- B (vapour-deposited filament with thin tungsten boride core, amorphous to extremely fine-grained): Young's modulus (measured) 420 GPa
- Cu0.706Zn0.294: Young's modulus (measured) 101 GPa
- SiC (whiskers): Young's modulus (measured) 580 GPa
- TiAl (γ, 673 K): Young's modulus (measured) 144 GPa
- Nb: Young's modulus (measured) 106 GPa
- Au (film, electroplated, at 50 nm indentation depth, 298 K): Young's modulus (measured) 72 GPa
- Li (bcc, 298 K): Young's modulus (measured) 11 GPa
- Al2O3 (R-3c, sapphire): Young's modulus (measured) 470 GPa